Laboratory data

Researchers measured U (298 K) and found that its unit cell is a = 2.854 Å, b = 5.868 Å, c = 4.957 Å.

When Cs2Ta6TiO18 (P-3m1, powder) is measured, the unit cell is a = 7.513 Å, c = 8.227 Å.